Na2SO4 was studied experimentally, and its heat of fusion equals 23.85 kJ/mol.

As measured, Cs2CO3 is found to have a heat of fusion of 31 kJ/mol.